Laboratory data

MgSO4(H2O)6 (hexahydrite) | measured | unit cell a = 24.442 Å, b = 7.216 Å
Sn4SI6 (monoclinic) | measured | unit cell a = 14.129 Å, b = 4.425 Å, c = 25.148 Å
ThO2 (cubic) | measured | unit cell a = 5.595 Å
CrInMnS4 (Fd-3m, powder, spinel) | measured | unit cell a = 10.43 Å
BaY2F8 | measured | unit cell a = 6.935 Å, b = 10.457 Å, c = 4.243 Å
ThB4 (tetragonal) | measured | unit cell a = 7.26 Å, c = 4.11 Å
SrCO3 (strontianite) | measured | unit cell a = 5.128 Å, b = 8.421 Å
Nb0.505Zr0.485Mo0.010 (Im-3m, polycrystal, bcc β solid solution, quenched, nominal composition) | measured | unit cell a = 3.439 Å